Measured properties

composition, source, standard entropy [J/(mol K)]
"CaMg(CO3)2 (dolomite, 298 K)", lab-measured, 154.89
CrBr3 (298 K), lab-measured, 160
"Cr3Si (cubic, 298 K)", lab-measured, 85.8
TiN (298 K), lab-measured, 30.3
AlCl3 (298 K), lab-measured, 110.67
"Se (α, standard reference state, 298.15 K)", lab-measured, 42.442
"Ca2Al2SiO7(H2O)7 (AFm, 298 K)", lab-measured, 487.6
"Cr2(SO4)3 (R-3, hexagonal, 298 K)", lab-measured, 258.8
"GeO2 (crystal II, 298.15 K)", lab-measured, 39.71
"Na2SO4(H2O)10 (mirabilite, 298.15 K)", lab-measured, 590
Bi2O3 (298.15 K), lab-measured, 150.97
"Ti (P63/mmc, hcp, critically evaluated, 298.15 K)", lab-measured, 30.759
Li2ZrO3 (298.15 K), lab-measured, 91.63
CuO (298 K), lab-measured, 43
AgCl (298.15 K), lab-measured, 96.22
LiBO2 (monoclinic), lab-measured, 52